Reported measurements

- Sr0.75Ba0.25Nb2O6 (effective longitudinal coefficient): Pockels coefficient (experimental) 1400 pm/V
- AgGaS2 (at 633 nm, r41): Pockels coefficient (experimental) 4 pm/V
- KH2PO4 (r63): Pockels coefficient (experimental) 10.5 pm/V
- KNbO3 (at 633 nm, orthorhombic, r42, at 1 kHz, 298 K): Pockels coefficient (experimental) 380 pm/V
- LiNbO3 (r42, unclamped, 298 K): Pockels coefficient (experimental) 32 pm/V
- CdS (at 10600 nm, hexagonal 6mm, rc = r33 - (no/ne)^3 r13, unclamped): Pockels coefficient (experimental) 5.2 pm/V
- LiNbO3 (at 633 nm, r13, clamped and unclamped equal, absolute value, congruent, 0.625 mol% ZrO2): Pockels coefficient (experimental) 8 pm/V
- LiNbO3 (at 633 nm, r22 clamped, absolute value, congruent, doped 0.625 mol% ZrO2, 298 K): Pockels coefficient (experimental) 3.5 pm/V